composition	bond length (experimental) [Å]
Cs2TcNCl5 (equatorial Cl, cis to nitride, for Tc-Cl)	2.373